Values from experiment

Er2Ti2O7 (Fd-3m, pyrochlore, complex long-range order) | experimental | magnetic order antiferromagnetic
NdCo2Si2 | experimental | magnetic order antiferromagnetic
EuNiGe3 | experimental | magnetic order antiferromagnetic
U3O8 (orthorhombic) | experimental | magnetic order antiferromagnetic